Laboratory data

Ca3SiO5 by measurement -> Young's modulus 135 GPa